Task: give the experimental result for SmBr3 (298 K).
Answer: formation enthalpy -216 kcal/mol

Q: What formation enthalpy has been measured for Rb2O4?
A: -135 kcal/mol.

Q: What formation enthalpy has been measured for PtHg?
A: -4.6 kcal/mol.

Task: give the experimental result for CdBr2(NH3)6 (298 K).
Answer: formation enthalpy -218.4 kcal/mol

Q: What formation enthalpy has been measured for KF (from solid metal and gaseous halogen)?
A: -134.5 kcal/mol.

Q: What formation enthalpy has been measured for TiSi (298 K)?
A: -39.2 kcal/mol.

Q: What formation enthalpy has been measured for Na2O2?
A: -119.8 kcal/mol.

Task: give the experimental result for PbCl2.
Answer: formation enthalpy -85.491 kcal/mol

Task: give the experimental result for CdBr2 (298 K).
Answer: formation enthalpy -75.8 kcal/mol

Q: What formation enthalpy has been measured for Ta4.5Si (298 K)?
A: -32.2 kcal/mol.

Task: give the experimental result for Cu(NO3)2(H2O)3 (298 K).
Answer: formation enthalpy -290.9 kcal/mol

Q: What formation enthalpy has been measured for AlAs (298 K)?
A: -29.3 kcal/mol.

Task: give the experimental result for NiF2 (298 K).
Answer: formation enthalpy -157.2 kcal/mol

Q: What formation enthalpy has been measured for TaC0.996 (298.15 K)?
A: -35.4 kcal/mol.

Task: give the experimental result for YI3 (298 K).
Answer: formation enthalpy -137 kcal/mol

Q: What formation enthalpy has been measured for Rb2IrCl6 (298 K)?
A: -290.9 kcal/mol.

Task: give the experimental result for RbOH.
Answer: formation enthalpy -101.99 kcal/mol

Task: give the experimental result for Cd(NO3)2(H2O)2 (298 K).
Answer: formation enthalpy -252.3 kcal/mol

Q: What formation enthalpy has been measured for Sb2S3 (black, 298 K)?
A: -38.2 kcal/mol.

Task: give the experimental result for ThSi2 (298 K).
Answer: formation enthalpy -41.7 kcal/mol

Task: give the experimental result for Fe0.95O (298 K).
Answer: formation enthalpy -63.5 kcal/mol

Task: give the experimental result for N2H4(HCl)2 (solid).
Answer: formation enthalpy -90.3 kcal/mol

Q: What formation enthalpy has been measured for FeS (iron-rich pyrrhotite, 298 K)?
A: -23.9 kcal/mol.

Q: What formation enthalpy has been measured for TeBr4?
A: -50 kcal/mol.